Thallium indium telluride is a semiconductor with a band gap of 0.86 eV. TlSn2I5 is characterized by a band gap of about 2.14 eV.